- Fe0.9907Cr0.0093 (polycrystal, for Cr, 1223 to 1473 K): activation energy of diffusion (lab-measured) 286 kJ/mol
- Ni3Sn2 (B8 type, high-temperature, intrinsic diffusivity, for Sn): activation energy of diffusion (lab-measured) 290 kJ/mol
- CaO (for Ca, 1273 to 1673 K): activation energy of diffusion (lab-measured) 117.9 kJ/mol
- Ag (for Sb, 733 to 1223 K): activation energy of diffusion (lab-measured) 160.5 kJ/mol
- Ti (β, chemical diffusion, 0-10 at.% V, for V, 1173 to 1573 K): activation energy of diffusion (lab-measured) 173.3 kJ/mol
- Au (for Cu): activation energy of diffusion (lab-measured) 170 kJ/mol
- Ni (for Sn, 1242 to 1642 K): activation energy of diffusion (lab-measured) 267 kJ/mol
- Co (cubic, self-diffusion, for Co): activation energy of diffusion (lab-measured) 280 kJ/mol
- UO2 (for Kr, 1173 to 1673 K): activation energy of diffusion (lab-measured) 334.94 kJ/mol
- Cr0.05Fe0.95 (interdiffusion, for Cr-Fe, 1049 to 1124 K): activation energy of diffusion (lab-measured) 292 kJ/mol
- Sn (for Sn, along c, 455 to 500 K): activation energy of diffusion (lab-measured) 108.9 kJ/mol
- Fe0.9813Si0.0187 (polycrystal, for Fe, 1073 to 1373 K): activation energy of diffusion (lab-measured) 276 kJ/mol
- MgO (volume diffusion, extrinsic, for Cr): activation energy of diffusion (lab-measured) 293 kJ/mol
- YPO4 (I41/amd, zircon structure, 3He, synthetic, for He): activation energy of diffusion (lab-measured) 123 kJ/mol
- Pt (self-diffusion via vacancies, approximate value, for Pt): activation energy of diffusion (lab-measured) 285 kJ/mol
- Al (polycrystal, for Zn, 714 to 894 K): activation energy of diffusion (lab-measured) 116.9 kJ/mol
- Fe0.88Zn0.12 (α, chemical diffusion, paramagnetic region, for Zn, 1072 to 1169 K): activation energy of diffusion (lab-measured) 218.1 kJ/mol
- Ti (α, for Co, in the basal plane, 871 to 1135 K): activation energy of diffusion (lab-measured) 114.1 kJ/mol
- W (Im-3m, bcc, for W): activation energy of diffusion (lab-measured) 526.3 kJ/mol
- ZrSiO4 (I41/amd, zircon, natural zircon, intermediate radiation damage, mean of 11 specimens, for He): activation energy of diffusion (lab-measured) 168 kJ/mol
- Tl (for Tl, along c): activation energy of diffusion (lab-measured) 95.9 kJ/mol
- Fe2O3 (for Fe, 1033 to 1573 K): activation energy of diffusion (lab-measured) 469 kJ/mol
- Nb (Im-3m, bcc, for N): activation energy of diffusion (lab-measured) 152.3 kJ/mol
- AuCd (for Cd, 573 to 863 K): activation energy of diffusion (lab-measured) 117.2 kJ/mol